Reported measurements

Na2BeSi2O6 (at 589 nm, chkalovite, least principal value) was studied experimentally, and its refractive index equals 1.544.
As measured, Na2HPO4(H2O)7 (at 535 nm, middle principal value) is found to have a refractive index of 1.4449.
Ca2ZnSi2O7 (at 589 nm, hardystonite, in the basal plane) was studied experimentally, and its refractive index equals 1.67.
HgS (at 630 nm, cinnabar, along c) was studied experimentally, and its refractive index equals 3.232.
NH4FeF4 (at 589 nm, middle principal value) was studied experimentally, and its refractive index equals 1.502.
YLiF4 (at 1060 nm, tetragonal, in the basal plane) was studied experimentally, and its refractive index equals 1.448.
As measured, CaMoO4 (at 589 nm, powellite, tetragonal) is found to have a refractive index of 1.974.
SiO2 (quartz, mean value) was studied experimentally, and its refractive index equals 1.5.
As measured, Sr0.25Ba0.75Nb2O6 (at 633 nm, 4mm, along c) is found to have a refractive index of 2.2596.
As measured, B2O3 (film, plasma-deposited) is found to have a refractive index of 1.47.
As measured, Mg(OH)2 (at 589 nm, brucite, in the basal plane) is found to have a refractive index of 1.559.
As2O3 (Fd-3m, at 671 nm, arsenolite) was studied experimentally, and its refractive index equals 1.748.
As measured, CdSe (at 633 nm, along c) is found to have a refractive index of 2.836.
As measured, ZnS (film, nominal value) is found to have a refractive index of 2.3.
As measured, NaAlSiO4 (at 589 nm, nephelite, single value) is found to have a refractive index of 1.537.
As measured, CrF3 (at 589 nm, along c) is found to have a refractive index of 1.582.
As measured, SiO2 (amorphous, at 185.5 nm, fused quartz, 298 K) is found to have a refractive index of 1.5746.
As measured, NaH2PO4(H2O)2 (at 535 nm, middle principal value) is found to have a refractive index of 1.4655.
LiNb0.03Ta0.97O3 (at 800 nm, along c, 293 K) was studied experimentally, and its refractive index equals 2.1589.
Na3Li3Al2F12 (at 589 nm, cryolithionite) was studied experimentally, and its refractive index equals 1.3395.
Hg2OCl (at 671 nm, terlinguaite, lithium line, middle principal value) was studied experimentally, and its refractive index equals 2.64.
CaSO4(H2O)2 (at 486 nm, gypsum, greatest principal value, 285 K) was studied experimentally, and its refractive index equals 1.5355.
As measured, Mg2SiO4 (at 589 nm, orthorhombic) is found to have a refractive index of 1.65.
BaZrSi3O9 (at 589 nm, bazirite, in the basal plane) was studied experimentally, and its refractive index equals 1.6751.